compound, source, unit cell
"(HgCl)3OCl (P213, cubic)", lab-measured, a = 9.22 Å
"CrCl3 (P3112, CrCl3 type (D0_4))", lab-measured, "a = 6.01 Å, c = 17.3 Å"